Reported measurements

- GaP (indirect, 0 K): band gap (lab-measured) 2.34 eV
- Tb2O3: band gap (lab-measured) 3.0 eV
- GaAs (direct, from fit to optical data extrapolated to 0 K, 0 K): band gap (lab-measured) 1.52 eV
- Ag2S (P21/c, α, acanthite, direct, 300 K): band gap (lab-measured) 0.9 eV
- K2CsSb (Fm-3m, cubic, AlCu2Mn type, p-type): band gap (lab-measured) 1.0 eV
- Cs2CdGe3S8 (orthorhombic): band gap (lab-measured) 3.38 eV
- Se: band gap (lab-measured) 1.9 eV
- GaAs (300 K): band gap (lab-measured) 1.43 eV